Measured properties

KBr (473 K) | measured | elastic constant C11 31.09 GPa
Cu2O | measured | elastic constant C11 116.5 GPa
V (Im-3m, bcc) | measured | elastic constant C11 229 GPa
H2O (hexagonal ice, 257 K) | measured | elastic constant C11 13.85 GPa
InAs | measured | elastic constant C11 82.39 GPa
CaF2 (Fm-3m, fluorite) | measured | elastic constant C11 162.8 GPa
Ca3Al2Si3O12 (Ia-3d, grossular, garnet, 99 mol% grossular, 298 K) | measured | elastic constant C11 321.7 GPa
CuGeO3 (300 K) | measured | elastic constant C11 64 GPa
Er (P63/mmc, hcp, 298 K) | measured | elastic constant C11 86.3 GPa
NaCl (adiabatic, 298 K) | measured | elastic constant C11 49.4 GPa
KCl (cubic, 298 K) | measured | elastic constant C11 40.69 GPa
Tl2Cd2(SO4)3 | measured | elastic constant C11 78 GPa
Ca3Al2Si3O12 (grossular garnet, 300 K) | measured | elastic constant C11 318.9 GPa
RbCl (150 K) | measured | elastic constant C11 41.16 GPa
NaCl | measured | elastic constant C11 48.3 GPa
Zr (P63/mmc, hcp, 298 K) | measured | elastic constant C11 143.68 GPa
NH4Al(SO4)2(H2O)12 (298 K) | measured | elastic constant C11 25.1 GPa
KCl (295.95 K) | measured | elastic constant C11 40.6 GPa
Al2O3 (R-3c, α, 600 K) | measured | elastic constant C11 486.8 GPa
Sn (tetragonal, 293 K) | measured | elastic constant C11 73.5 GPa
CaMg(CO3)2 (R-3, dolomite) | measured | elastic constant C11 205 GPa
Fe (Im-3m, α, isothermal, 293 K) | measured | elastic constant C11 241.5 GPa
Y (P63/mmc, hcp, adiabatic, 300 K) | measured | elastic constant C11 77.9 GPa
KCl (298 K) | measured | elastic constant C11 40.95 GPa
Pb (298 K) | measured | elastic constant C11 47.6 GPa
Al | measured | elastic constant C11 103 GPa
Y3Fe5O12 (Ia-3d, garnet, 298 K) | measured | elastic constant C11 269 GPa
TiB2 (hexagonal, 298 K) | measured | elastic constant C11 690 GPa
MgO (cubic) | measured | elastic constant C11 287.6 GPa
Ag (cubic, adiabatic, 298 K) | measured | elastic constant C11 124 GPa
ZnTe (300 K) | measured | elastic constant C11 71.3 GPa
PbSe (Fm-3m, rock salt, 298 K) | measured | elastic constant C11 123.7 GPa